Laboratory data

## Ba(OH)2(H2O)8
Measured results
refractive index: 1.471

## (KMgClSO4)4(H2O)11 (at 589 nm, kainite, least principal value)
Measured results
refractive index: 1.494

## ZnS (P63mc, wurtzite, visible)
Measured results
refractive index: 2.356

## MnO(OH) (at 671 nm, manganite, lithium line, middle principal value)
Measured results
refractive index: 2.25

## Ca2B6O11(H2O)5 (at 589 nm, colemanite, average for natural mineral, middle principal value)
Measured results
refractive index: 1.592

## K6Ce2(SO4)6(H2O) (at 589 nm, middle principal value)
Measured results
refractive index: 1.538

## NH4Pr(SO4)2 (at 589 nm, least principal value)
Measured results
refractive index: 1.598

## Be3Al2Si6O18 (at 589 nm, beryl, flux-grown synthetic emerald, Cr-doped, in the basal plane)
Measured results
refractive index: 1.564

## ThSiO4 (at 589 nm, thorite, anisotropic crystal)
Measured results
refractive index: 1.8

## Li(N2H5)BeF4 (at 1064 nm, greatest principal value)
Measured results
refractive index: 1.4005

## Na2Ca(SO4)2 (at 589 nm, glauberite, optically anisotropic)
Measured results
refractive index: 1.535

## NH4Al(SeO4)2(H2O)12 (at 589 nm)
Measured results
refractive index: 1.4856

## HgS (at 10000 nm, α, in the basal plane, 298 K)
Measured results
refractive index: 2.6018

## Se (at 10600 nm, trigonal, in the basal plane, 296 K)
Measured results
refractive index: 2.64

## Fe2TiO5 (Cmcm, at 671 nm, pseudobrookite, greatest principal value)
Measured results
refractive index: 2.42

## CdSe (at 1600 nm, in the basal plane, 298 K)
Measured results
refractive index: 2.4818